Some typical values of the band gap are 3.91 eV for KSr4B3O9 and 3.24 eV for Bi2Ti4O11.